{"formula": "CeCu2Ge2 (I4/mmm, ThCr2Si2 type, incommensurate)", "source": "measured", "magnetic order": "antiferromagnetic"}
{"formula": "K2CuF4 (layered perovskite)", "source": "measured", "magnetic order": "ferromagnetic"}
{"formula": "MnV2O4 (spinel, non-coplanar below 53 K)", "source": "measured", "magnetic order": "ferrimagnetic"}
{"formula": "Ti0.72Fe2.28O4 (Fd-3m, spinel)", "source": "measured", "magnetic order": "ferrimagnetic"}
{"formula": "CeAl2 (Fd-3m, MgCu2 type)", "source": "measured", "magnetic order": "antiferromagnetic"}
{"formula": "NaFeO2 (β, orthorhombic)", "source": "measured", "magnetic order": "antiferromagnetic"}
{"formula": "Ni2MnIn", "source": "measured", "magnetic order": "ferromagnetic"}
{"formula": "NdNi2Ge2 (modulated structure)", "source": "measured", "magnetic order": "antiferromagnetic"}
{"formula": "NH4MnCl3 (G-type)", "source": "measured", "magnetic order": "antiferromagnetic"}
{"formula": "NdRu4As12 (Im-3, filled skutterudite)", "source": "measured", "magnetic order": "ferromagnetic"}
{"formula": "Mn0.55Al0.45 (polycrystal, body-centered tetragonal, metastable phase, aged at 400-700 C after quenching)", "source": "measured", "magnetic order": "ferromagnetic"}
{"formula": "Er2PdSi3", "source": "measured", "magnetic order": "antiferromagnetic"}